Reported measurements

[measured] Si (Fd-3m, diamond, intrinsic, 77 K): hole mobility = 1.1 m²/(V s)
[measured] Bi (along c, 300 K): hole mobility = 0.21 m²/(V s)
[measured] Ge (Fd-3m, diamond, drift, 298 K): hole mobility = 0.185 m²/(V s)
[measured] GaN (low field, 298 K): hole mobility = 0.001 m²/(V s)
[measured] PbTe (1e+20 carriers per cm³, p-type, average over light and heavy holes, Hall, 298 K): hole mobility = 0.04 m²/(V s)
[measured] Ge (n-type, electron density 7e12 per cm3, 100 K): hole mobility = 2 m²/(V s)
[measured] Sn (semiconducting tin, 298 K): hole mobility = 0.299 m²/(V s)
[measured] PbTe: hole mobility = 0.048 m²/(V s)
[measured] CuO (polycrystal, monoclinic, photoexcited holes, 1.46 eV excitation, Hall, 4.2 K): hole mobility = 1 m²/(V s)